Task: give the experimental result for CuFe2O4 (tetragonal inverse spinel, relative to sodium nitroprusside, Fe3+ on A sites, for Fe).
Answer: isomer shift 0.59 mm/s

Task: give the experimental result for Al85Ni10Eu5 (amorphous, relative to EuF3; melt-spun glassy ribbon, for Eu, 77.3 K).
Answer: isomer shift -9.4 mm/s